Cu (film, 500 nm electroplated, unaged, annealed 250 C) | experimental | Young's modulus 142.13 GPa
Mo (bcc) | experimental | Young's modulus 294.2 GPa
VC (cubic) | experimental | Young's modulus 420 GPa
UN (cubic, 300 to 700 K) | experimental | Young's modulus 265 GPa
Cu0.7Zn0.3 (70-30 brass, average of handbook values) | experimental | Young's modulus 110 GPa
Ni (whisker, tensile along whisker axis) | experimental | Young's modulus 200 GPa
WC (hexagonal, 293 K) | experimental | Young's modulus 716 GPa
Si3N4 (ceramic, hot-pressed, mean over range, 300 to 1260 K) | experimental | Young's modulus 303 GPa
CrB2 | experimental | Young's modulus 540 GPa
SiC (ceramic, hot-pressed, 2% Al2O3 additive, Norton NC-203, 298 K) | experimental | Young's modulus 446 GPa
Pb (Fm-3m, fcc) | experimental | Young's modulus 15.8 GPa
Th (813 K) | experimental | Young's modulus 49.03 GPa